Laboratory data

composition, source, Debye temperature [K]
"Au (for T near half the Debye temperature, calorimetric)", experimental, 180
"C (Fd-3m, diamond)", experimental, 1960
GaP (elastic), experimental, 444
CsI (cubic), experimental, 124
"Nb3Sn (from low-temperature specific heat, calorimetric)", experimental, 228
"TiO2 (P42/mnm, rutile, Hill average of single-crystal elastic constants, elastic, 298 K)", experimental, 784
"In (from specific heat at T near half the Debye temperature, calorimetric)", experimental, 140
"Ni (limit at 0 K, elastic)", experimental, 476
"Al (from heat capacity at moderate temperatures, calorimetric)", experimental, 396
"SnTe (from Mössbauer recoil-free fraction, 85 to 250 K)", experimental, 132
"Cu (Debye fit where cv is half the Dulong-Petit value, calorimetric)", experimental, 315
"Mg2Si0.2Sn0.8 (polycrystal, Sb-doped; from T3 term counting one oscillator per formula unit, calorimetric)", experimental, 226
"Nb3Si (Pm-3n, A15)", experimental, 310
"Sn24P19.3Br8 (inverse clathrate, from 16i framework site only, diffraction)", experimental, 260
Zr2Rh (calorimetric), experimental, 188
"Bi (Debye fit to heat capacity where Cv is about half the Dulong-Petit value, calorimetric)", experimental, 120